Reported measurements

compound, source, defect level below the conduction band [meV]
"Si (double donor, neutral S0 state (two electrons bound), for S)", measured, 302
"SiC (4H, donor, cubic site, for N)", measured, 100
"Si (shallow donor, second of two levels, neutron-irradiated, hydrogen-grown float-zone, annealed at 500 C, for hydrogen-related defect)", measured, 37
"CdS (donor, anion site, for Cl)", measured, 33
"Si (donor, ground state A1, for Bi)", measured, 70.6
"Si (double donor, neutral state (0/+), ground state, for oxygen thermal donor TDD3)", measured, 64.6
"SiC (P63mc, 6H, donor, hexagonal site, for N, 9 K)", measured, 77
"SiC (P63mc, film, 4H, donor, cubic site, for N)", measured, 102
"GaAs (thermal ionization of negative As vacancy, semi-insulating, under illumination, for As vacancy)", measured, 65
"Si (singly ionised pair donor, +/2+, 1s ground state, for S-S pair)", measured, 371
"GaAs (donor, for Si)", measured, 5.854
"Al0.9Ga0.1N (donor, activation energy, for Si)", measured, 60
"Si (double donor, S+ state (one bound electron), for S)", measured, 613.6
"Si (donor, ground state, for Sb)", measured, 42.73
"Si (donor, valley-orbit split excited 1s(E) state, for P)", measured, 32.6
Si (for Se), measured, 570
"GaN (shallow donor, activation energy, for Si)", measured, 20
"Ge (donor, ground state 1s(A1), for P)", measured, 12.76
"SiC (6H, donor, hexagonal (h) site, thermal ionization, for N)", measured, 81
"ZnSe (zincblende, donor, Se site, 1s ground state, for F)", measured, 29.3
"SiC (P63mc, 6H, donor, hexagonal site, N at this site 1.2e16 cm-3, for N)", measured, 80
"CdTe (shallow donor, Cd site, 1s ground state, for In)", measured, 14
"GaAs (donor, Ga site, for Ge)", measured, 5.9
"InSb (shallow donor, approximate, for Te)", measured, 1